Laboratory data

As measured, TiN (film, 300 nm RF-sputtered film, substrate effect removed with Bec model) is found to have a Young's modulus of 415.6 GPa.
As measured, SiC (ceramic, mixed 4H/6H, powder with 0.22 wt% O, 3.19 g/cm3) is found to have a Young's modulus of 440 GPa.
As measured, Pd (Fm-3m, fcc) is found to have a Young's modulus of 123 GPa.
As measured, Ba0.87Pb0.03Ca0.10TiO3 (ceramic, composition converted from 90:4:6 by mass) is found to have a Young's modulus of 124 GPa.
Ti (99.8-99.9% pure) was studied experimentally, and its Young's modulus equals 106 GPa.
As measured, Si (along [110]) is found to have a Young's modulus of 177 GPa.
As measured, Sn (commercial purity, 298 K) is found to have a Young's modulus of 44.3 GPa.
Be (hexagonal) was studied experimentally, and its Young's modulus equals 318 GPa.